[experimental] GaAs: microindentation hardness = 7.5 GPa
[experimental] AgGaTe2: microindentation hardness = 2.55 GPa
[experimental] Mo2B5: microindentation hardness = 23.5 GPa
[experimental] Ta2Si (tetragonal): microindentation hardness = 15 GPa
[experimental] SiO2 (amorphous, quartz glass, 20 mN load, uncoated, unimplanted): microindentation hardness = 9.3 GPa
[experimental] Ti: microindentation hardness = 2.5 GPa
[experimental] HfC (cubic): microindentation hardness = 29.1 GPa
[experimental] GdB6 (load presumably 490 mN): microindentation hardness = 24.03 GPa
[experimental] Ni2Si (load 0.2 N, 773 K): microindentation hardness = 3.2 GPa
[experimental] YB6 (load presumably 490 mN): microindentation hardness = 32.01 GPa
[experimental] V2O5 (load 0.2 N): microindentation hardness = 1.38 GPa
[experimental] ZnGeAs2: microindentation hardness = 6.8 GPa
[experimental] TiSi2 (orthorhombic): microindentation hardness = 7 GPa
[experimental] WC (ceramic): microindentation hardness = 24.6 GPa
[experimental] InP: microindentation hardness = 4.1 GPa
[experimental] Al2O3: microindentation hardness = 18 GPa
[experimental] SiC (293 K): microindentation hardness = 33.4 GPa
[experimental] NbC (fcc): microindentation hardness = 24 GPa
[experimental] Ta2B (tetragonal): microindentation hardness = 22 GPa
[experimental] FeSi2 (β, load 0.5 N, 293 K): microindentation hardness = 12.6 GPa
[experimental] NbC0.99: microindentation hardness = 24 GPa
[experimental] CdGeP2: microindentation hardness = 5.65 GPa
[experimental] Mo5Si3: microindentation hardness = 11.7 GPa
[experimental] Nb2Al (298 K): microindentation hardness = 10.2 GPa
[experimental] LuB12 (load 1 N, 298 K): microindentation hardness = 28.4 GPa
[experimental] W5Si3 (tetragonal): microindentation hardness = 7.7 GPa
[experimental] BN (F-43m, polycrystal, sphalerite, made by direct transition from pyrolytic BN, sample with stronger C luminescence band): microindentation hardness = 63.5 GPa
[experimental] TiC (ceramic): microindentation hardness = 31.4 GPa
[experimental] InAs (F-43m, sphalerite): microindentation hardness = 3.3 GPa
[experimental] ZrN: microindentation hardness = 15.68 GPa
[experimental] CuGaSe2 (I-42d, chalcopyrite): microindentation hardness = 4.2 GPa
[experimental] TiC (cubic): microindentation hardness = 30 GPa